Values from experiment

WOCl4 (tetragonal) by measurement -> formation enthalpy -689 kJ/mol
CuGaTe2 by measurement -> formation enthalpy -168.2 kJ/mol
Mg(OH)2 (P-3m1, brucite, 298.15 K) by measurement -> formation enthalpy -924.66 kJ/mol
As2Se3 (P21/c, monoclinic, 298.15 K) by measurement -> formation enthalpy -102.5 kJ/mol
CaS (298 K) by measurement -> formation enthalpy -478.3 kJ/mol
Ta2O5 by measurement -> formation enthalpy -2031.8 kJ/mol
TiO2 (P42/mnm, rutile, 298 K) by measurement -> formation enthalpy -912 kJ/mol
TiC (298.15 K) by measurement -> formation enthalpy -184.5 kJ/mol
Hg2I2 (tetragonal) by measurement -> formation enthalpy -121.3 kJ/mol
AgCl (298 K) by measurement -> formation enthalpy -127.1 kJ/mol
UO3 (orthorhombic, 298 K) by measurement -> formation enthalpy -1219 kJ/mol
TaCl5 (298.15 K) by measurement -> formation enthalpy -858.98 kJ/mol
PdCl2 (298 K) by measurement -> formation enthalpy -163 kJ/mol
K2SiO3 (orthorhombic) by measurement -> formation enthalpy -1542 kJ/mol
MgO (periclase, 298 K) by measurement -> formation enthalpy -601.49 kJ/mol
Na2SiO3 (crystalline) by measurement -> formation enthalpy -1524.4 kJ/mol
MgO (Fm-3m, periclase, internally consistent dataset, optimised value, 298 K) by measurement -> formation enthalpy -601.5 kJ/mol
MoOCl3 by measurement -> formation enthalpy -623.08 kJ/mol
Mg3(PO4)2 (298 K) by measurement -> formation enthalpy -3743.3 kJ/mol
AlPO4 (hexagonal, 298.15 K) by measurement -> formation enthalpy -1734 kJ/mol
RbOH (orthorhombic, 298 K) by measurement -> formation enthalpy -413 kJ/mol
Fe3O4 (298 K) by measurement -> formation enthalpy -1116.7 kJ/mol
Mg3Si2O5(OH)4 (chrysotile, 298.15 K) by measurement -> formation enthalpy -4361.7 kJ/mol
KPF6 by measurement -> formation enthalpy -2337 kJ/mol
Sb2O3 (Pccn, valentinite, 298 K) by measurement -> formation enthalpy -708.6 kJ/mol
FeF2 (298.15 K) by measurement -> formation enthalpy -705.8 kJ/mol
Cr2O3 (298 K) by measurement -> formation enthalpy -1139 kJ/mol
ZrC0.93 (298.15 K) by measurement -> formation enthalpy -196.6 kJ/mol
FeCl3 (298 K) by measurement -> formation enthalpy -391.2 kJ/mol
C60 (fcc) by measurement -> formation enthalpy 2279 kJ/mol
HfF4 (298 K) by measurement -> formation enthalpy -1931.8 kJ/mol
KIO3 (298 K) by measurement -> formation enthalpy -501.4 kJ/mol